Task: give the experimental result for Fe2O3 (R-3c, hematite, natural crystal; canted weak ferromagnet above Morin transition).
Answer: Néel temperature 675 °C

Task: give the experimental result for BiFeO3 (rhombohedral perovskite, approximate).
Answer: Néel temperature 367 °C